Reported measurements

As measured, CaBr2 is found to have a melting point of 760 °C.
As measured, ZrI4 (triple point, vapour pressure above 1 atm) is found to have a melting point of 499 °C.
CdIn2Se4 (incongruent (peritectic)) was studied experimentally, and its melting point equals 912 °C.
As measured, ZnO (approximate) is found to have a melting point of 1975 °C.
As measured, Ca3SiO5 (hexagonal) is found to have a melting point of 2070 °C.
As measured, TiCl4 is found to have a melting point of -23.2 °C.
As measured, N2 (hexagonal) is found to have a melting point of -210 °C.
CoSb (hexagonal) was studied experimentally, and its melting point equals 1202 °C.